NpN is a metal, with no energy gap. NbN0.8 is metallic, so its energy gap is 0 eV.